compound	spontaneous polarisation (lab-measured) [μC/cm²]
Gd2(MoO4)3 (298 K)	0.2
SbSI (ferroelectric, along c)	25
BiFeO3 (R3c)	100